Measured properties

By experiment, one obtains for InSb (polycrystal, electrical and optical, 300 K) a band gap of 0.18 eV. By experiment, one obtains for PbGa2GeSe6 a band gap of 1.96 eV. By experiment, one obtains for SiC (P63mc, 2H, indirect, approximate, 298 K) a band gap of 3.3 eV. By experiment, one obtains for Cs2Au2I6 (mixed-valence double perovskite, direct) a band gap of 1.31 eV. Measurements on CdSe (P63mc, wurtzite, 298 K) yield a band gap of 1.74 eV. By experiment, one obtains for LiF (direct) a band gap of 13.6 eV. Measurements on Sr3Al2O6 yield a band gap of 6.3 eV. Measurements on CuGaSe2 (chalcopyrite, approximate) yield a band gap of 1.7 eV.